BP (F-43m, zincblende) | measured | bulk modulus 152 GPa
LiBr (Fm-3m, rock salt, adiabatic, from single-crystal elastic constants, 300 K) | measured | bulk modulus 25.67 GPa